Measured properties

Experiments find that SrF2 (powder, cubic) has a unit cell of a = 5.804 Å.

Experiments find that Ba2Sb (I4/mmm, La2Sb type) has a unit cell of a = 5.22 Å, c = 18.46 Å.

Experiments find that MnS (P63mc, γ, wurtzite, 298 K) has a unit cell of a = 3.984 Å.

Experiment gives Ta3B4 (orthorhombic) a unit cell of a = 3.29 Å, b = 14 Å, c = 3.13 Å.